Measured properties

| formula | activation energy of diffusion [kcal/mol], lab-measured |
|---|---|
| Zn (for Hg, in the basal plane, 533 to 686 K) | 20 |
| Nb0.35U0.65 (polycrystal, for Nb, 1323 to 1493 K) | 69 |
| NaCl (for Na, 773 to 1023 K) | 46 |
| PbS (S excess, variable composition, p-type, for Pb, 773 to 1073 K) | 23 |
| Fe0.6602Mn0.3398 (polycrystal, for Fe, 1263 to 1573 K) | 66 |
| Fe (polycrystal, γ, for Hf, 1383 to 1633 K) | 97 |
| Ti0.9Fe0.1 (for Nb, 1173 to 1523 K) | 41 |
| Se (polycrystal, for Te) | 12 |
| Zn (polycrystal, for Zn, 598 to 678 K) | 20 |
| Cd (P63/mmc, hcp, for Cd, along c) | 19 |
| Bi2Te3 (C33, for Sb, 543 to 773 K) | 24 |
| NaAlSi3O8 (self-diffusion, for Na, 873 to 1213 K) | 35 |